Laboratory data

[experimental] (Gd0.165Co0.835)0.846Mo0.154 (amorphous): magnetic order = ferrimagnetic
[experimental] Mn4N (powder, noncollinear triangular Gamma4g structure): magnetic order = ferrimagnetic
[experimental] DyBa2Cu3O6.9 (ordering of rare earth ions, oxygen content about 6.9): magnetic order = antiferromagnetic
[experimental] HoVO3 (orthorhombic perovskite): magnetic order = antiferromagnetic
[experimental] MnTiO3 (II, high-pressure modification): magnetic order = antiferromagnetic
[experimental] UAs (Fm-3m, NaCl type, Type IA (++--) stacking of ferromagnetic (001) planes below about half the Néel temperature, Type I (+-+-) above): magnetic order = antiferromagnetic
[experimental] In0.93Mn0.07As (film, 9 nm p-type layer on AlSb): magnetic order = ferromagnetic
[experimental] FeO (distorted NaCl type): magnetic order = antiferromagnetic
[experimental] Ni2MnAl: magnetic order = antiferromagnetic
[experimental] MnF2 (body-centred tetragonal): magnetic order = antiferromagnetic
[experimental] UPt (weak ferromagnet): magnetic order = ferromagnetic
[experimental] PrSn3 (Pm-3m, Cu3Au type, Type I): magnetic order = antiferromagnetic
[experimental] YFe10V2 (I4/mmm, ThMn12 type): magnetic order = ferromagnetic
[experimental] La1.2SrCa0.8Mn2O7 (I4/mmm, ceramic, Sr3Ti2O7 type): magnetic order = ferromagnetic
[experimental] Np3As4 (I-43d, Th3P4 type): magnetic order = ferromagnetic
[experimental] MnNiGe (Pnma, TiNiSi type, spiral antiferromagnet): magnetic order = antiferromagnetic
[experimental] TmCo4B4: magnetic order = antiferromagnetic
[experimental] ErRh4B4 (low-temperature re-entrant normal state): magnetic order = ferromagnetic
[experimental] FePSe3 (R-3, zigzag): magnetic order = antiferromagnetic
[experimental] RbFe(MoO4)2: magnetic order = antiferromagnetic
[experimental] Fe3Si2O5(OH)4 (greenalite, planar antiferromagnet): magnetic order = antiferromagnetic
[experimental] SmOs2Zn20 (Fd-3m, powder, CeCr2Al20 type): magnetic order = ferromagnetic
[experimental] BiFeO3 (perovskite, G-type with incommensurate spin cycloid): magnetic order = antiferromagnetic
[experimental] GdCr2Si2: magnetic order = antiferromagnetic
[experimental] Sr0.55Ba0.45MnO3 (P4mm, tetragonal perovskite, G-type): magnetic order = antiferromagnetic
[experimental] CrOBr (bulk, orthorhombic layered): magnetic order = antiferromagnetic
[experimental] Na5Fe3F14 (chiolite type): magnetic order = ferrimagnetic
[experimental] PrBa2Cu4O8 (R1-2-4 structure, 3-D ordering of Pr moments): magnetic order = antiferromagnetic
[experimental] MnCr2O4 (conical arrangement of moments): magnetic order = ferrimagnetic
[experimental] EuMnO3 (perovskite, canted): magnetic order = antiferromagnetic
[experimental] GdPd: magnetic order = ferromagnetic
[experimental] BaTbO3 (R-3m): magnetic order = antiferromagnetic